Experimental results

Ca0.995Yb0.005F2.005 (Fm-3m, fluorite, CaF2 doped with 0.5% Yb3+) was studied experimentally, and its thermal conductivity equals 8.4 W/(m K).
Pt (10 K) was studied experimentally, and its thermal conductivity equals 1240 W/(m K).
As measured, Cu (373 K) is found to have a thermal conductivity of 377.3 W/(m K).
As measured, Bi0.925Sr0.075CuSeO (873 K) is found to have a thermal conductivity of 0.65 W/(m K).
SrTi0.9Ta0.1O3 (752 K) was studied experimentally, and its thermal conductivity equals 4.4 W/(m K).
ThO2 (ceramic, typical insulator ceramic, specific gravity 9.7, 298 K) was studied experimentally, and its thermal conductivity equals 13.8 W/(m K).
As measured, Al (EC grade conductor aluminum, 293 K) is found to have a thermal conductivity of 243 W/(m K).
As measured, ZrC (2273 K) is found to have a thermal conductivity of 43.1 W/(m K).